Experimental results

compound & method & reflectance [%] \\
\hline
Pt (at 630 nm) & experiment & 67 \\
CaF2 (at 83000 nm, fluorite, residual-ray band) & experiment & 21.6 \\